## SiC (effective, slow branch, for Al, 2573 K)
Measured results
diffusion coefficient: 6e-12 cm²/s

## La0.2Ca0.8Co0.2Fe0.8O3 (ceramic, perovskite, chemical diffusion coefficient, oxygen-deficient (O3-delta), membrane in oxygen gradient, for O, 1223 K)
Measured results
diffusion coefficient: 2.9e-06 cm²/s

## Si (for B, 1473 K)
Measured results
diffusion coefficient: 2e-12 cm²/s

## La0.8Sr0.2MnO3 (ceramic, tracer, bulk lattice component, for O, 1273 K)
Measured results
diffusion coefficient: 6.5e-13 cm²/s

## Si (substitutional impurity, for B, 1273 K)
Measured results
diffusion coefficient: 1.7e-14 cm²/s

## C (film, diamond, effective, excess deuterium in B-doped epilayer with boron already paired with D, for D, 748 K)
Measured results
diffusion coefficient: 1.5e-14 cm²/s

## Pb (for Au, 523 K)
Measured results
diffusion coefficient: 3.5e-07 cm²/s

## Ca5(PO4)3F (fluorapatite, diffusing as phosphate ions, for P, along c, 1700 K)
Measured results
diffusion coefficient: 1.2e-12 cm²/s

## Ti0.8898Zr0.1102 (bcc, impurity diffusion, for Mo, 1473 K)
Measured results
diffusion coefficient: 9.78e-09 cm²/s

## SiO2 (amorphous, film, for P, 1373 K)
Measured results
diffusion coefficient: 1.4e-15 cm²/s

## AlSb (isoconcentration, Cd level 1.3e19 cm-3, for Cd, 1173 K)
Measured results
diffusion coefficient: 2.85e-10 cm²/s

## Ti0.9705Mo0.0295 (bcc, impurity diffusion, for Zr, 1373 K)
Measured results
diffusion coefficient: 5.85e-09 cm²/s

## Ti0.9959Ni0.0041 (Im-3m, β, for Ti, 1333.15 K)
Measured results
diffusion coefficient: 3.61e-09 cm²/s

## Au0.025Cu0.975 (polycrystal, for Au, 1133 K)
Measured results
diffusion coefficient: 1.8e-10 cm²/s

## Al (for Si, 773 K)
Measured results
diffusion coefficient: 7.5e-10 cm²/s

## Be (P63/mmc, α, hcp, for Be, along c, 1370 K)
Measured results
diffusion coefficient: 3.29e-07 cm²/s

## Li0.138WO3 (amorphous, film, chemical diffusion, thermally evaporated film, for Li)
Measured results
diffusion coefficient: 4.9e-12 cm²/s

## Ni0.78Cr0.22 (alloy with 20 wt% Cr, for Cr, 1273 K)
Measured results
diffusion coefficient: 2e-11 cm²/s

## UO2 (effective, from in-pile release analysis, for I, 1724 K)
Measured results
diffusion coefficient: 1.45e-13 cm²/s

## SiO2 (amorphous, vitreous silica, for As, 1273 K)
Measured results
diffusion coefficient: 1e-16 cm²/s

## PbSe (approximate value, for Ni, 973 K)
Measured results
diffusion coefficient: 1e-10 cm²/s

## Cu2O (for Cu, 1273 K)
Measured results
diffusion coefficient: 2.8e-08 cm²/s

## GaAs (effective value at surface Zn concentration, concentration dependent, for Zn, 873 K)
Measured results
diffusion coefficient: 1.6e-12 cm²/s

## Si (for Cr, 1429 K)
Measured results
diffusion coefficient: 3e-06 cm²/s

## Fe (Fm-3m, γ (fcc), for B, 1373 K)
Measured results
diffusion coefficient: 6.1e-07 cm²/s

## CdTe (for Cu, 300 K)
Measured results
diffusion coefficient: 3e-12 cm²/s

## Zr(KPO4)2(H2O)3 (self-diffusion in ion exchanger, for K, 338 K)
Measured results
diffusion coefficient: 3.3e-11 cm²/s

## Co (for Co, 1323 K)
Measured results
diffusion coefficient: 3.22e-12 cm²/s

## NiO (lattice diffusion, oxygen pressure 3e-4 atm, for Ni, 1373 K)
Measured results
diffusion coefficient: 2e-12 cm²/s

## Al0.042Cr0.109Ni0.849 (austenitic (fcc), ternary interdiffusion, diagonal coefficient, solvent as dependent component, for Cr, 1373 K)
Measured results
diffusion coefficient: 9e-11 cm²/s

## Ag (polycrystal, self-diffusion, 110Ag tracer, zero applied pressure, for Ag, 1173 K)
Measured results
diffusion coefficient: 2.5e-09 cm²/s

## U (polycrystal, β, for Fe, 1033 K)
Measured results
diffusion coefficient: 2.6e-08 cm²/s